Reported measurements

When YbB4 (P4/mbm, UB4 type) is measured, the unit cell is a = 7.059 Å, c = 3.992 Å.
Researchers measured Ba1.92Ca0.46K0.07Al4.65Si11.26O32(H2O)12 (harmotome, 298 K) and found that its unit cell is a = 9.869 Å, b = 14.139 Å, c = 8.693 Å.
When KCd4Ga5Se12 (hexagonal axes, rhombohedral) is measured, the unit cell is a = 14.351 Å, c = 9.744 Å.
Researchers measured CaLa2S4 (I-43d, Th3P4 type) and found that its unit cell is a = 8.687 Å.
Researchers measured PuIn (P4/mmm, CuAu type) and found that its unit cell is a = 4.811 Å, c = 4.538 Å.
Researchers measured YSi and found that its unit cell is a = 4.25 Å, c = 3.83 Å.
Researchers measured GdRu4P12 (Im-3, skutterudite) and found that its unit cell is a = 8.037 Å.
Researchers measured IrHo3I3 (293 K) and found that its unit cell is a = 8.72 Å, b = 4.238 Å, c = 12.112 Å.